Measured properties

By experiment, one obtains for SnO (P4/nmm, tetragonal, PbO (red) type) a density of 6.25 g/cm³.

Measurements on V2O5 (293 K) yield a density of 3.32 g/cm³.

By experiment, one obtains for Sm3Ge1.48Se7 (hexagonal) a density of 6.483 g/cm³.

By experiment, one obtains for CaAl4O7 (293 K) a density of 2.91 g/cm³.

By experiment, one obtains for P (amorphous, red phosphorus, type I) a density of 2.1 g/cm³.

By experiment, one obtains for NdB66 (cubic, theoretical density from lattice) a density of 2.63 g/cm³.

By experiment, one obtains for Sr6BP5O20 (tetragonal) a density of 3.683 g/cm³.

By experiment, one obtains for MgCl2(H2O)6 a density of 1.6 g/cm³.

By experiment, one obtains for P (white (cubic)) a density of 1.83 g/cm³.

Measurements on InVTe2O8 (P21/c, X-ray density) yield a density of 5.391 g/cm³.

Measurements on RuB2 yield a density of 7.567 g/cm³.

By experiment, one obtains for Ge2Sb2Te4 (amorphous, film) a density of 5.84 g/cm³.

Measurements on K6BAl4Si6O20(OH)4Cl (P-421c, kalborsite) yield a density of 2.5 g/cm³.

By experiment, one obtains for Zr5Si3 (P63/mcm, Mn5Si3 type) a density of 6 g/cm³.

By experiment, one obtains for BaFe2Al2(PO4)3(OH)3 (P-1, kulanite, measured specific gravity) a density of 3.91 g/cm³.

Measurements on Fe2(OH)2(SO4)2(H2O)7 (hohmannite) yield a density of 2.28 g/cm³.